Laboratory data

composition	Curie temperature (measured) [K]
Eu3Fe5O12 (Ia-3d, garnet)	570
Nd0.651Y0.049Sr0.3MnO3	170